Laboratory data

compound, source, linear thermal expansion coefficient [10⁻⁶/K]
"Pb5(PO4)3F (β, monoclinic apatite, along b, 1123 to 1173 K)", experimental, 39
"La0.85Sr0.15Ga0.9Mg0.1O3 (orthorhombic, along b, 298 to 673 K)", experimental, 9.77